{"formula": "Mg3(VO4)2", "source": "experimental", "melting point [°C]": 1191}
{"formula": "CrO3 (orthorhombic)", "source": "experimental", "melting point [°C]": 196}
{"formula": "MoCl5", "source": "experimental", "melting point [°C]": 194}
{"formula": "LuI3 (BiI3 type)", "source": "experimental", "melting point [°C]": 1050}
{"formula": "Li3AlF6", "source": "experimental", "melting point [°C]": 783}
{"formula": "Li3BN2 (β, monoclinic)", "source": "experimental", "melting point [°C]": 870}
{"formula": "Ta (Im-3m, bcc)", "source": "experimental", "melting point [°C]": 3000}
{"formula": "Sc (β bcc)", "source": "experimental", "melting point [°C]": 1541}